{"formula": "SiC (ZnS structure)", "source": "measured", "electronic permittivity": 6.7}
{"formula": "Si (at 3542 nm, at 0.35 eV, below the gap)", "source": "measured", "electronic permittivity": 12}
{"formula": "CdTe (chemically polished, 293 K)", "source": "measured", "electronic permittivity": 7.3}
{"formula": "CsCl (square of refractive index)", "source": "measured", "electronic permittivity": 2.6}
{"formula": "Ag3AsS3 (R3c, proustite, along c, 295 K)", "source": "measured", "electronic permittivity": 6.3}
{"formula": "ZnO (hexagonal, in the basal plane)", "source": "measured", "electronic permittivity": 3.7}
{"formula": "MnO (Fm-3m, NaCl type)", "source": "measured", "electronic permittivity": 5}
{"formula": "SiC (P63mc, 6H, along c, 300 K)", "source": "measured", "electronic permittivity": 6.7}
{"formula": "CuInSe2 (I-42d, chalcopyrite, high frequency)", "source": "measured", "electronic permittivity": 8.1}
{"formula": "AgInTe2 (298 K)", "source": "measured", "electronic permittivity": 12}
{"formula": "In2O3 (film)", "source": "measured", "electronic permittivity": 4}
{"formula": "Eu2(WO4)3 (monoclinic, along c)", "source": "measured", "electronic permittivity": 5}
{"formula": "InSb (low-frequency limit of interband (electronic) response)", "source": "measured", "electronic permittivity": 16}
{"formula": "ZnS (F-43m, zinc blende)", "source": "measured", "electronic permittivity": 5.1}
{"formula": "GaP (cubic)", "source": "measured", "electronic permittivity": 9}
{"formula": "KF (square of refractive index)", "source": "measured", "electronic permittivity": 1.8}